Reported measurements

In the laboratory, Cu (polycrystal, oxygen-free grade C10100) shows a Poisson's ratio of 0.35. In the laboratory, BeO shows a Poisson's ratio of 0.234. In the laboratory, PbS (isotropic-solid value) shows a Poisson's ratio of 0.267. According to lab measurements, Nb4AlC3 (413 MAX phase) has a Poisson's ratio of 0.2. In the laboratory, Ni (-S12/S11, from single-crystal elastic constants, along [100], 298 K) shows a Poisson's ratio of 0.36. According to lab measurements, Fe (alpha (bcc), 99.9+% purity) has a Poisson's ratio of 0.29. According to lab measurements, ZnS (polycrystal, CVD, multispectral grade) has a Poisson's ratio of 0.318. According to lab measurements, Sr(NO3)2 (Hill average of single-crystal elastic constants, 298 K) has a Poisson's ratio of 0.302. In the laboratory, MoSi2 (ceramic) shows a Poisson's ratio of 0.17. According to lab measurements, Al2SiO5 (Pnnm, andalusite, Hill average from single-crystal elastic constants, 298 K) has a Poisson's ratio of 0.246. In the laboratory, CeO2 (Fm-3m, fluorite) shows a Poisson's ratio of 0.3. In the laboratory, Ca5(PO4)3F (fluorapatite, isotropic polycrystalline average) shows a Poisson's ratio of 0.27.